Reported measurements

Task: give the experimental result for Li2MoO4 (phenacite, to spinel structure, 673 K).
Answer: transition pressure 10 kbar

Q: What transition pressure has been measured for Fe (α, to ε-Fe, 298 K)?
A: 130 kbar.

Q: What transition pressure has been measured for Te (trigonal, semiconductor to metal transition, approximate)?
A: 40 kbar.

Q: What transition pressure has been measured for Si (Fd-3m, diamond, to white tin structure, approximate)?
A: 100 kbar.